- In2Se3 (β, wurtzite superstructure, tetrahedral In, for In-Se): bond length (measured) 2.51 Å
- MgCO3 (magnesite, for Mg-O): bond length (measured) 2.105 Å
- PdSn3 (oC32, atom positions only approximately determined, for Pd-Sn): bond length (measured) 2.81 Å
- HgI2 (red, four equidistant I neighbours, for Hg-I): bond length (measured) 2.78 Å